[lab-measured] SiO2 (polycrystal, at 589 nm, quartz, flint, microcrystalline): refractive index = 1.54
[lab-measured] Na26Si22Al18O84(H2O)12 (at 589 nm, in the basal plane): refractive index = 1.502
[lab-measured] K2ZrSi3O9(H2O) (P212121, at 589 nm, umbite, least principal value): refractive index = 1.596
[lab-measured] KAlSi3O8 (P-1, at 589 nm, microcline, amazonite variety, least principal value): refractive index = 1.522